Values from experiment

- ZnO (d15): second-harmonic coefficient (experimental) 2.1 pm/V
- Ba2NaNb5O15 (mm2, d24, fundamental 1064 nm where available): second-harmonic coefficient (experimental) -12 pm/V
- KNbO3 (orthorhombic (mm2), d32, fundamental 1064 nm where available): second-harmonic coefficient (experimental) -14 pm/V
- KNbO3 (at 1064.2 nm, d33, point group mm2): second-harmonic coefficient (experimental) -20 pm/V
- ZnO (at 1058 nm, d31): second-harmonic coefficient (experimental) 1.8 pm/V
- SiO2 (at 1064 nm, α-quartz, d11, adopted reference value): second-harmonic coefficient (experimental) 0.3 pm/V
- Ag3AsS3 (proustite, d22): second-harmonic coefficient (experimental) 24 pm/V
- ZnGeP2 (at 10600 nm, tetragonal, d36, 298 K): second-harmonic coefficient (experimental) 69 pm/V
- NH4H2PO4 (at 1058 nm, tetragonal, d36): second-harmonic coefficient (experimental) 0.41 pm/V
- KB5O8(H2O)4 (at 500 nm, orthorhombic, d31): second-harmonic coefficient (experimental) 0.04 pm/V
- GaAs (d36): second-harmonic coefficient (experimental) 90 pm/V
- LiNbO3 (at 1064 nm, d31, relative to quartz d11 = 0.3 pm/V): second-harmonic coefficient (experimental) 4.6 pm/V